Laboratory data

As measured, H4P2O7 (298 K) is found to have a formation enthalpy of -2250 kJ/mol.
As measured, CdTiO3 (298 K) is found to have a formation enthalpy of -1230 kJ/mol.
As measured, FePO4 is found to have a formation enthalpy of -1300 kJ/mol.
As measured, FeS2 (Pnnm, marcasite) is found to have a formation enthalpy of -167 kJ/mol.
H2O (ice, 298 K) was studied experimentally, and its formation enthalpy equals -293 kJ/mol.
Tl2SeO4 (298.15 K) was studied experimentally, and its formation enthalpy equals -636 kJ/mol.
As measured, Ag2S (α, 298 K) is found to have a formation enthalpy of -31 kJ/mol.
TiB (298 K) was studied experimentally, and its formation enthalpy equals -172 kJ/mol.
As measured, UO2(NO3)2(H2O)6 (298.15 K) is found to have a formation enthalpy of -3170 kJ/mol.
MgCO3 (magnesite, 298.15 K) was studied experimentally, and its formation enthalpy equals -1100 kJ/mol.
CaF2 was studied experimentally, and its formation enthalpy equals -1220 kJ/mol.
AlCr2 (β) was studied experimentally, and its formation enthalpy equals -33 kJ/mol.
CsH was studied experimentally, and its formation enthalpy equals -50 kJ/mol.
LaH2 (from hydrogen-saturated metal and H2 gas) was studied experimentally, and its formation enthalpy equals -208 kJ/mol.
BeAl2O4 (chrysoberyl, 298.15 K) was studied experimentally, and its formation enthalpy equals -2300 kJ/mol.
As measured, KClO3 (298 K) is found to have a formation enthalpy of -393 kJ/mol.
Mg2Pb was studied experimentally, and its formation enthalpy equals -50 kJ/mol.
As measured, K2Cr2O7 is found to have a formation enthalpy of -2030 kJ/mol.
As measured, MgBr2 (hexagonal, 298 K) is found to have a formation enthalpy of -518 kJ/mol.
As measured, NaAlSiO4 (nepheline, 298 K) is found to have a formation enthalpy of -2090 kJ/mol.
MgO was studied experimentally, and its formation enthalpy equals -609 kJ/mol.
CaSiO3 (wollastonite, 298 K) was studied experimentally, and its formation enthalpy equals -1630 kJ/mol.
NH4Al(SO4)2 (298 K) was studied experimentally, and its formation enthalpy equals -2350 kJ/mol.
MoCl2 (amorphous, 298 K) was studied experimentally, and its formation enthalpy equals -288 kJ/mol.